- CaSO3(H2O)0.5 (hannebachite): unit cell (experimental) a = 6.473 Å, b = 9.782 Å, c = 10.646 Å
- Fe (Im-3m, bcc, extrapolated to 0 K, 0 K): unit cell (experimental) a = 2.87 Å
- AuTeTl (orthorhombic, 8 formula units per cell): unit cell (experimental) a = 9.015 Å, b = 8.912 Å, c = 7.868 Å
- Na2PuF6 (hexagonal, prepared by hydrofluorination of NaF/PuO2): unit cell (experimental) a = 6.059 Å, c = 7.13 Å
- (Pb0.65Cu0.35)Sr2(Y0.7Ca0.3)Cu2O7.10 (ceramic, 1212, as-sintered, approximate, nearly independent of Ca content): unit cell (experimental) a = 3.818 Å
- Mg2Sr (P63/mmc, C14): unit cell (experimental) a = 6.426 Å, c = 10.473 Å
- LaRu2: unit cell (experimental) a = 7.702 Å
- LaGa0.68Sn0.31Sb2 (LaSn0.75Sb2 type): unit cell (experimental) a = 4.378 Å, b = 23.017 Å, c = 4.422 Å
- MgRh2O4 (Fd-3m, spinel): unit cell (experimental) a = 8.51 Å
- Pb2P2S6 (monoclinic): unit cell (experimental) b = 7.445 Å
- EuBa2Cu3O7 (orthorhombic 123 structure, oxygen content 7-δ): unit cell (experimental) a = 3.869 Å, b = 3.879 Å, c = 11.693 Å
- BaCrO3 (P63/mmc, 4H): unit cell (experimental) a = 5.659 Å, c = 9.359 Å
- CaCO3 (powder, vaterite, precipitated at 80 C, no additive): unit cell (experimental) a = 4.127 Å, c = 8.465 Å
- As15Ga10Pd75 (P4/mmm, powder, TlAsPd5 type): unit cell (experimental) a = 3.949 Å, c = 6.876 Å
- GdCu0.5Ni0.5 (FeB type): unit cell (experimental) a = 7.033 Å, b = 4.23 Å, c = 5.41 Å
- Ca3Al2(SiO4)3 (Ia-3d, grossular, synthetic): unit cell (experimental) a = 11.851 Å